Laboratory data

compound	linear thermal expansion coefficient (measured) [10⁻⁶/K]
BaYCo2O6 (oxygen-deficient (O6-δ), average including chemical expansion, 303 to 1173 K)	16.3
Y3Al5O12 (Ia-3d, garnet, doped with 1 at.% Nd, along [110], 273 to 523 K)	7.7
LaGe (below polymorphic transformation, 423 to 703 K)	7.2
Al2O3 (ceramic, nominal 99.9% Al2O3, typical value, 298 to 1273 K)	8
Ti2GeC (211 MAX phase, along a)	10.3
Ti (293 to 373 K)	8.46
Ru (P63/mmc, hcp, in the basal plane, 300 K)	6.7
Al2O3 (hexagonal, in the basal plane)	7.8